Values from experiment

[measured] ZrN (Fm-3m, B1): melting point = 3000 °C
[measured] H3BO3 (triclinic): melting point = 171 °C